Mn (film, initial heat, approximate, film thought to be clean, for CO) | measured | heat of adsorption 80 kcal/mol
Cr2O3 (initial heat, reduced surface, for CO, 298 K) | measured | heat of adsorption 28 kcal/mol
W (physisorption, approximate, for Kr) | measured | heat of adsorption 4.5 kcal/mol
Rh ((111) face, fcc, initial heat, low coverage, for CO) | measured | heat of adsorption 31 kcal/mol
W ((100) face, low coverage, dissociative adsorption, for H2) | measured | heat of adsorption 32 kcal/mol
Au (gas phase, for C2H4) | measured | heat of adsorption 21 kcal/mol
Cu (metal-hydrogen bond energy, per H atom relative to free atoms, for H) | measured | heat of adsorption 56 kcal/mol
Pt ((110) face, desorption energy of the beta peak, approximate, prefactor 6e14 /s, for CO) | measured | heat of adsorption 40 kcal/mol